Values from experiment

RbFeBP2O8(OH) (monoclinic) by measurement -> monoclinic angle β 101.69 °
LiAs by measurement -> monoclinic angle β 117.4 °
XeF4 (monoclinic) by measurement -> monoclinic angle β 100 °
Y(PO3)3 (monoclinic C-form, Ic setting) by measurement -> monoclinic angle β 97.62 °